Reported measurements

Task: give the experimental result for Si3N4 (ceramic, sintered, 293 K).
Answer: Young's modulus 300 GPa